Values from experiment

[measured] WC (hexagonal): melting point = 2780 °C
[measured] Ag3AsS3 (R3c, proustite): melting point = 488 °C
[measured] Hg (distorted fcc): melting point = -39 °C
[measured] Pt7Si3 (incongruent): melting point = 986 °C
[measured] K2Co(SO4)2 (incongruent): melting point = 590 °C
[measured] Ca3Ti2O7 (incongruent): melting point = 1770 °C
[measured] Na2GeO3(H2O)7 (orthorhombic): melting point = 83 °C
[measured] CaBr2: melting point = 741 °C